Measured properties

composition, source, hole mass [m_e]
"GaAs (heavy holes, 300 K)", measured, 0.47
"GaSb (F-43m, zincblende, light holes)", measured, 0.047
"GaAs (F-43m, zincblende, heavy holes, 300 K)", measured, 0.5
"PbS (Fm-3m, rock salt)", measured, 0.25
"Bi (cyclotron mass of semimetal, magnetic field along C3, liquid helium temperature, along c)", measured, 0.063
"ZnTe (F-43m, zincblende, light holes)", measured, 0.16
"Si (averaged mass, 4 K)", measured, 0.59
"Ga0.47In0.53As (zincblende, heavy holes)", measured, 0.465
"Si (diamond structure, heavy holes)", measured, 0.537
"GaP (zincblende, along [111], heavy holes, 300 K)", measured, 0.67
"GaAs (p-type, cyclotron mass, B along [110], light holes, 77 K)", measured, 0.09
"GaAs (F-43m, zincblende, density-of-states, below 100 K, recommended value, light holes)", measured, 0.082
"GaAs (F-43m, zincblende, light holes, 300 K)", measured, 0.074
InP (averaged), measured, 0.4
"InAs (F-43m, zincblende, heavy holes)", measured, 0.35
GaSb (split-off), measured, 0.12
"InAs (light holes, 300 K)", measured, 0.025
"Ge (Fd-3m, diamond, density-of-states, 298 K)", measured, 0.39
"Yb4As3 (As 4p holes, semimetal, low temperature)", measured, 0.72
"Ge (Fd-3m, diamond, conductivity, 300 K)", measured, 0.21
"SnS (Pnma, orthorhombic, density-of-states)", measured, 0.95
"Ge (heavy holes, 300 K)", measured, 0.32
"In0.53Ga0.47As (lattice-matched to InP, light holes)", measured, 0.05
Sn (semiconducting tin), measured, 0.195
"C (diamond, light holes, 300 K)", measured, 0.3
"InSb (1.5e+20 carriers per cm³, optical effective mass, p-type, 298 K)", measured, 0.4
"Cu2S (γ, 300 K)", measured, 0.58
"GaSb (F-43m, zincblende, split-off)", measured, 0.14
"ZnSe (along <100>, heavy holes, 4.2 K)", measured, 0.78
"GaAs (heavy hole, along [111])", measured, 0.9
"CdSnAs2 (density-of-states, uppermost valence band)", measured, 0.5
Cd0.32Hg0.68Te, measured, 0.45